Bi12GeO20
Band gap: 3.25 eV

nickel tungsten oxide
Band gap: 2.97 eV